Reported measurements

Pr2CuO4 (I4/mmm, T') | experimental | unit cell a = 3.948 Å
Fe2.67O4 (powder, maghemite) | experimental | unit cell a = 8.336 Å, c = 25.02 Å
TiB2 (hexagonal) | experimental | unit cell a = 3.02 Å, c = 3.22 Å
NaMgH3 (orthorhombic perovskite, GdFeO3 type) | experimental | unit cell a = 5.463 Å, b = 7.703 Å, c = 5.411 Å
Sr10(VO4)6F2 (P63/m, apatite) | experimental | unit cell a = 10.006 Å
XeO3 (solid) | experimental | unit cell a = 6.163 Å, b = 8.115 Å, c = 5.234 Å
AgBiTe2 (LiFeO2 type (NaCl superstructure or random)) | experimental | unit cell a = 6.155 Å
Fe3(PO4)2(H2O)8 (metavivianite) | experimental | unit cell a = 7.84 Å, b = 9.11 Å, c = 4.67 Å
GdNi5 (P6/mmm, CaZn5 type) | experimental | unit cell a = 4.913 Å, c = 3.964 Å
CuTb3SiSe7 (hexagonal) | experimental | unit cell c = 5.98 Å
Ba1.5La1.5Cu3O7.3 (P4/mmm, powder, tetragonal defect perovskite) | experimental | unit cell a = 3.915 Å, c = 11.693 Å
Na2Sr2Al2(PO4)F9 (bøggildite, monoclinic) | experimental | unit cell a = 5.24 Å
EuFeO3 (GdFeO3 type) | experimental | unit cell a = 5.371 Å, b = 5.611 Å, c = 7.686 Å
Ca3Mn2Ge3O12 (Ia-3d, garnet) | experimental | unit cell a = 12.315 Å
NbN (Fm-3m, δ, NaCl type) | experimental | unit cell a = 4.39 Å
La1.9Sr1.1Cu2O5F2 (powder, orthorhombic cell; approximate composition, fluorinated with NH4F) | experimental | unit cell a = 3.854 Å, b = 3.92 Å, c = 21.425 Å
Gd0.5Nd0.5Bi3Ti3O12 (I4/mmm) | experimental | unit cell a = 3.816 Å, c = 32.82 Å
YNiBN (powder, tetragonal) | experimental | unit cell a = 3.478 Å, c = 7.573 Å
DyRu4B4 (I41/acd, LuRu4B4 type) | experimental | unit cell a = 7.453 Å, c = 14.983 Å
Fe3GeTe2 (hexagonal) | experimental | unit cell a = 3.991 Å
K0.91Na0.09Fe0.02Mg0.02Al2.76Cr0.01Ti0.09Si3.04O10(OH)2 (powder, fuchsite (muscovite), natural crystal, microprobe composition) | experimental | unit cell a = 5.18 Å, b = 8.992 Å, c = 20.034 Å
Fe7C3 (P63mc, h-Fe7C3) | experimental | unit cell a = 6.88 Å, c = 4.54 Å
YH0.12 (775 K) | experimental | unit cell a = 3.67 Å, c = 5.817 Å
Tl2NaMoF6 (Fm-3m, powder, elpasolite) | experimental | unit cell a = 8.65 Å
Bi2MoO6 (koechlinite) | experimental | unit cell a = 5.482 Å, b = 16.193 Å, c = 5.509 Å
Br (Cl type) | experimental | unit cell a = 6.68 Å, b = 4.49 Å, c = 8.74 Å
Pb14Pt72Si14 (P4/mmm, powder, AsPd5Tl type) | experimental | unit cell a = 3.984 Å, c = 7.121 Å
Fe1.3Sn (hP4) | experimental | unit cell a = 4.23 Å
PrNi5 (P6/mmm, D2d) | experimental | unit cell a = 4.968 Å, c = 3.973 Å
TbNi2.67Sn5.44 (Im-3, GdNi2.67Sn5.44 type) | experimental | unit cell a = 11.838 Å
InN (hexagonal) | experimental | unit cell a = 3.54 Å, c = 5.705 Å
Sc5Si3 (P63/mcm, Mn5Si3 type) | experimental | unit cell a = 7.861 Å, c = 5.812 Å